Experimental results

Q: What refractive index has been measured for BaCl2(H2O)2 (at 589 nm, monoclinic, middle principal value)?
A: 1.646.

Q: What refractive index has been measured for Na6(CO3)(SO4)2 (at 589 nm, burkeite, natural mineral, middle principal value)?
A: 1.489.

Task: give the experimental result for Mg6Al2(OH)16CO3(H2O)4 (at 589 nm, manasseite, along c).
Answer: refractive index 1.51

Q: What refractive index has been measured for MnTiO3 (at 589 nm, trigonal, in the basal plane)?
A: 2.47.

Task: give the experimental result for K0.6Li0.4NbO3 (tungsten bronze, in the basal plane).
Answer: refractive index 2.277

Task: give the experimental result for LiAlSiO4 (at 589 nm, α-eucryptite, synthetic, in the basal plane).
Answer: refractive index 1.572

Task: give the experimental result for Si3N4 (film, antireflection coating material).
Answer: refractive index 2.05

Q: What refractive index has been measured for BaSi3Al2O10(H2O)4 (at 589 nm, edingtonite, orthorhombic, greatest principal value)?
A: 1.557.

Task: give the experimental result for BiB3O6 (C2, at 1064 nm, greatest principal value, 298 K).
Answer: refractive index 1.917

Q: What refractive index has been measured for NaAl(SO4)2(H2O)11 (at 589 nm, mendozite, artificial, water content uncertain (11-12 H2O), greatest principal value)?
A: 1.463.

Task: give the experimental result for Sr(OH)2(H2O)8 (P4/ncc, at 589 nm, tetragonal, along c).
Answer: refractive index 1.4758

Q: What refractive index has been measured for SrS2O6(H2O)4 (at 589 nm, trigonal, in the basal plane)?
A: 1.53.